Consider NbBr5, which has a bandgap of around 2.0 eV.

Nb5SiB2 has a bandgap of 0 eV. It is a metal.

NbO has no bandgap: it is a metal.

It takes around 3.43 eV to lift an electron across the bandgap of SrBi2Nb2O9.

For Na2Cr3As3, the bandgap is zero.

NaBiO3 possesses a bandgap of approximately 2.6 eV.